Cu2ZnSnSe4 (film, kesterite, solar-cell absorber layer, approximate, EQE inflection point) was studied experimentally, and its band gap equals 1.0 eV. ZnSiP2 (I-42d, chalcopyrite) was studied experimentally, and its band gap equals 2.07 eV. As measured, AgI (F-43m, sphalerite, direct, 4 K) is found to have a band gap of 2.91 eV. ZnSe (F-43m, zincblende, direct, 300 K) was studied experimentally, and its band gap equals 2.72 eV. As measured, Ce3Pt3Bi4 (Y3Au3Sb4 type, small hybridization gap) is found to have a band gap of 0.01 eV. Si (p-type electrode) was studied experimentally, and its band gap equals 1.1 eV. As measured, C is found to have a band gap of 5.3 eV. Fe2O3 (α, corundum type) was studied experimentally, and its band gap equals 2.1 eV. As2S3 (amorphous, film) was studied experimentally, and its band gap equals 2.3 eV. As measured, CaF2 (298 K) is found to have a band gap of 12.0 eV. Si (Fd-3m, diamond, 298 K) was studied experimentally, and its band gap equals 1.11 eV. AgInGeSe4 was studied experimentally, and its band gap equals 1.58 eV. Si (indirect, optical absorption, 4.2 K) was studied experimentally, and its band gap equals 1.16 eV. As measured, Fe2O3 (R-3c, corundum, indirect, photoelectrolysis quantum efficiency) is found to have a band gap of 1.85 eV. Ga2O3 (monoclinic) was studied experimentally, and its band gap equals 4.2 eV. Si28C15N57 (film, direct, nanocrystalline ECR-CVD film, piezoreflectance) was studied experimentally, and its band gap equals 4.4 eV. As measured, GaAs (F-43m, sphalerite, 298 K) is found to have a band gap of 1.35 eV. As measured, Mg2Sn (Fm-3m, antifluorite, 298 K) is found to have a band gap of 0.18 eV. As measured, SnTe (polycrystal, p-type film, 5 to 8e20 holes per cm3, MIS tunnelling, 4.2 K) is found to have a band gap of 0.3 eV. As measured, KF (Fm-3m, NaCl structure, approximate value) is found to have a band gap of 11.0 eV. Sr2Nb2O7 ((110) layered perovskite) was studied experimentally, and its band gap equals 4.1 eV. As measured, CsZnPrTe3 (orthorhombic, approximate) is found to have a band gap of 2.12 eV. As measured, Pb2(BO2)(OH)SO4 (monoclinic) is found to have a band gap of 4.08 eV. InAs (zero-temperature value, 0 K) was studied experimentally, and its band gap equals 0.44 eV. CoAs3 (Im-3, polycrystal, skutterudite, hot-pressed, thermal gap from resistivity, resistivity) was studied experimentally, and its band gap equals 0.18 eV. As measured, SnTe (Fm-3m, NaCl type, at L) is found to have a band gap of 0.18 eV. As measured, GaP (zincblende, indirect, 300 K) is found to have a band gap of 2.25 eV. As measured, In2O3 (Ia-3, bixbyite, ARPES) is found to have a band gap of 2.63 eV. YbS (approximate) was studied experimentally, and its band gap equals 1.0 eV. Ga2O3 (C2/m, β) was studied experimentally, and its band gap equals 4.5 eV. GaN (A exciton n=1 peak plus exciton binding energy, small residual strain, photoluminescence, 15 K) was studied experimentally, and its band gap equals 3.5 eV. As measured, CdTe (bulk crystal) is found to have a band gap of 1.5 eV.